[lab-measured] MoSi2: resistivity = 15 μΩ cm
[lab-measured] TaC: resistivity = 36 μΩ cm